Laboratory data

Task: give the experimental result for Ti (solid).
Answer: thermal conductivity 21.6 W/(m K)

Q: What thermal conductivity has been measured for TaS2 (α)?
A: 4.6 W/(m K).

Task: give the experimental result for Ni (294 K).
Answer: thermal conductivity 93.3 W/(m K)

Task: give the experimental result for Si3N4 (ceramic, pressureless sintered).
Answer: thermal conductivity 29 W/(m K)

Q: What thermal conductivity has been measured for NiO (ceramic, 0% porosity, 673 K)?
A: 7.11 W/(m K).

Q: What thermal conductivity has been measured for MgAl2O4 (Fd-3m, ceramic, spinel, 373 K)?
A: 16.4 W/(m K).

Q: What thermal conductivity has been measured for SiO2 (amorphous, fused silica, 600 K)?
A: 1.75 W/(m K).

Q: What thermal conductivity has been measured for SiC (ceramic, α and β mixture, sintered and post-HIP, Al sintering aid)?
A: 110 W/(m K).

Task: give the experimental result for Cr5B3 (293 K).
Answer: thermal conductivity 15.8 W/(m K)

Task: give the experimental result for Ba8Ga16.9Sn19.8Ge9.3 (clathrate-VIII, 298 K).
Answer: thermal conductivity 1.2 W/(m K)

Task: give the experimental result for W (300 K).
Answer: thermal conductivity 162 W/(m K)

Task: give the experimental result for Mg (highest-purity specimen, 800 K).
Answer: thermal conductivity 146 W/(m K)